Experimental results

formula	ferroelectric Curie temperature (measured) [°C]
Na0.5K0.5NbO3 (ceramic, perovskite, sintered with 5 mol% LiF)	456
BaTi0.82Zr0.18O3 (ceramic, permittivity maximum, diffuse transition, sintered at 1500 C)	60
PbTiO3 (perovskite, first-order transition, flux-grown)	490
Pb0.975Sr0.02K0.005(Zr0.52Ti0.48)0.985Nb0.015O3 (ceramic)	352
PbMg0.1333Nb0.2667Zr0.25Ti0.35O3 (ceramic, Mn-doped, <001> textured 93%, contains 3% BaTiO3 templates)	210
Bi3.93Ti2.9W0.1O12 (ceramic, MnO2 added)	657
Pb(Ti0.48Zr0.52)O3 (ceramic, tetragonal perovskite)	386
Sr0.61Ba0.39Nb2O6 (relaxor ferroelectric)	81
LiTaO3 (stoichiometric end of reported composition range)	692
Bi3TiNbO9 (ceramic)	914
KNbO3 (cubic to tetragonal)	435
LiNbO3 (congruent composition, 48.38-48.45 mol% Li2O, approximate)	1140